Measured properties

- Bi (calorimetric): Debye temperature (lab-measured) 100 K
- H2 (solid): Debye temperature (lab-measured) 122 K
- Sn (low-temperature limit T to 0, calorimetric): Debye temperature (lab-measured) 200 K
- Ag (from heat capacity near half the Debye temperature, calorimetric): Debye temperature (lab-measured) 220 K